{"formula": "V (for Fe, 1688 to 2090 K)", "source": "experimental", "activation energy of diffusion [kcal/mol]": 92.17}
{"formula": "CuZn (β, beta brass, for Cu)", "source": "experimental", "activation energy of diffusion [kcal/mol]": 24.9}
{"formula": "Nb (apparent, interdiffusion at pure Nb limit, approximate, for Zr, 1718 to 1963 K)", "source": "experimental", "activation energy of diffusion [kcal/mol]": 95}
{"formula": "Zr (Im-3m, polycrystal, β, for Zr, 1373 to 1773 K)", "source": "experimental", "activation energy of diffusion [kcal/mol]": 30.1}
{"formula": "Al (for Zn)", "source": "experimental", "activation energy of diffusion [kcal/mol]": 28}
{"formula": "Ti (polycrystal, β, for Be, 1188 to 1573 K)", "source": "experimental", "activation energy of diffusion [kcal/mol]": 40.2}
{"formula": "Cu (for Cu, 973 to 1273 K)", "source": "experimental", "activation energy of diffusion [kcal/mol]": 54}
{"formula": "Ag0.954Sb0.046 (for Ag)", "source": "experimental", "activation energy of diffusion [kcal/mol]": 29.8}
{"formula": "Zn (for Cu, along c, 611 to 688 K)", "source": "experimental", "activation energy of diffusion [kcal/mol]": 29.53}
{"formula": "Ti (polycrystal, β, high-energy term of two-exponential fit, for Sn, 1223 to 1873 K)", "source": "experimental", "activation energy of diffusion [kcal/mol]": 69.2}
{"formula": "Ti (Im-3m, β, for Ti, 1673 to 1923 K)", "source": "experimental", "activation energy of diffusion [kcal/mol]": 45}
{"formula": "Nb0.801Mo0.199 (for Nb)", "source": "experimental", "activation energy of diffusion [kcal/mol]": 136.5}
{"formula": "ZnO (for Zn, 1273 to 1543 K)", "source": "experimental", "activation energy of diffusion [kcal/mol]": 43.5}
{"formula": "Cu0.8Ni0.2 (for Zn, 1073 to 1173 K)", "source": "experimental", "activation energy of diffusion [kcal/mol]": 54}
{"formula": "Fe (for P)", "source": "experimental", "activation energy of diffusion [kcal/mol]": 46}
{"formula": "Pu (polycrystal, β, for Pu, 409 to 454 K)", "source": "experimental", "activation energy of diffusion [kcal/mol]": 25.8}
{"formula": "Nd (polycrystal, β, for Fe)", "source": "experimental", "activation energy of diffusion [kcal/mol]": 13.6}
{"formula": "NaAlSi3O8 (albite, Ab97-99 composition, for O)", "source": "experimental", "activation energy of diffusion [kcal/mol]": 21.3}
{"formula": "Ti (polycrystal, β, low-energy term of two-exponential fit, for Cu, 1233 to 1733 K)", "source": "experimental", "activation energy of diffusion [kcal/mol]": 29.2}
{"formula": "Fe (Fm-3m, γ (fcc), <20 wt% Ni, for Ni, 1323 to 1723 K)", "source": "experimental", "activation energy of diffusion [kcal/mol]": 67.5}
{"formula": "Ti0.9Fe0.1 (for Fe, 1123 to 1523 K)", "source": "experimental", "activation energy of diffusion [kcal/mol]": 48.6}
{"formula": "Cu (alloy 0-9.25 at% Zn, for Zn, 914 to 1157 K)", "source": "experimental", "activation energy of diffusion [kcal/mol]": 42}
{"formula": "Ti (polycrystal, beta, low-energy term of two-exponential fit, for P, 1223 to 1873 K)", "source": "experimental", "activation energy of diffusion [kcal/mol]": 24.1}
{"formula": "Al0.468Ni0.532 (polycrystal, for Ni, 1273 to 1623 K)", "source": "experimental", "activation energy of diffusion [kcal/mol]": 65.5}